{"formula": "Al", "source": "experimental", "cohesive energy [eV per atom]": 3.39}
{"formula": "Rb (heat of sublimation)", "source": "experimental", "cohesive energy [eV per atom]": 0.89}
{"formula": "S (298 K)", "source": "experimental", "cohesive energy [eV per atom]": 2.8896}
{"formula": "Ne (fcc, low temperature)", "source": "experimental", "cohesive energy [eV per atom]": 0.02}
{"formula": "Al (sublimation energy)", "source": "experimental", "cohesive energy [eV per atom]": 3.36}
{"formula": "BeBr2", "source": "experimental", "cohesive energy [eV per atom]": 3.13}
{"formula": "Cr (heat of sublimation to atoms)", "source": "experimental", "cohesive energy [eV per atom]": 4.1}
{"formula": "CdTe (F-43m, zincblende)", "source": "experimental", "cohesive energy [eV per atom]": 2.08}
{"formula": "C (diamond)", "source": "experimental", "cohesive energy [eV per atom]": 7.4}
{"formula": "Ca (standard sublimation enthalpy)", "source": "experimental", "cohesive energy [eV per atom]": 1.84}
{"formula": "In2O3 (cubic, 0 K)", "source": "experimental", "cohesive energy [eV per atom]": 4.4626}
{"formula": "N (solid, 0 K)", "source": "experimental", "cohesive energy [eV per atom]": 4.92}
{"formula": "As (rhombohedral)", "source": "experimental", "cohesive energy [eV per atom]": 2.96}
{"formula": "Cu (sublimation energy)", "source": "experimental", "cohesive energy [eV per atom]": 3.52}
{"formula": "Sn (α)", "source": "experimental", "cohesive energy [eV per atom]": 3.14}
{"formula": "I (atomisation enthalpy at 298 K from standard-state element, 298 K)", "source": "experimental", "cohesive energy [eV per atom]": 1.1065}
{"formula": "W (sublimation energy at 0 K, 0 K)", "source": "experimental", "cohesive energy [eV per atom]": 8.81}
{"formula": "Fe3O4", "source": "experimental", "cohesive energy [eV per atom]": 4.97}
{"formula": "Si (activation energy of sublimation, not corrected to 0 K)", "source": "experimental", "cohesive energy [eV per atom]": 4.5}
{"formula": "Be", "source": "experimental", "cohesive energy [eV per atom]": 3.4}
{"formula": "Si", "source": "experimental", "cohesive energy [eV per atom]": 4.75}
{"formula": "Hg (solid, heat of sublimation to atoms)", "source": "experimental", "cohesive energy [eV per atom]": 0.65}
{"formula": "ZrF4", "source": "experimental", "cohesive energy [eV per atom]": 5.85}
{"formula": "InN", "source": "experimental", "cohesive energy [eV per atom]": 3.86}